composition & method & unit cell \\
\hline
Cd2Bi2O4I2 (I4/mmm, LiBi3O4Cl2 type) & experiment & a = 3.98 Å, c = 13.27 Å \\